Experimental results

| compound | band gap [eV], measured |
|---|---|
| CdEr2S4 (Fd-3m, spinel) | 1.8 |
| Cu2PbGeS4 (trigonal) | 1.55 |
| ZnP2 (monoclinic, exciton series A limit, E parallel a, exciton transmission spectra, along a, 4.2 K) | 1.6 |
| Nb2O5 (film, as-deposited film on (100) Si, liquid-source mist CVD, photoconductivity threshold, 298 K) | 4.0 |
| CdSnP2 | 1.14 |
| Si (amorphous, film, hydrogenated, deposited from silane) | 1.7 |
| Zr3N4 (cubic) | 1.6 |
| CuN3 | 4.17 |
| SnS (orthorhombic, distorted NaCl, direct, 300 K) | 1.09 |
| InP (cubic, direct, fit extrapolated to 0 K, 0 K) | 1.42 |
| Ge8Sb2Te11 (crystalline state) | 0.58 |
| ZnS (0 K) | 3.7 |
| GaN (w) | 3.51 |
| Si (diamond-type, indirect) | 1.1 |
| ZnTe (F-43m, zinc blende, direct, approximate) | 2.26 |
| GaP (F-43m, zinc-blende, indirect) | 2.3 |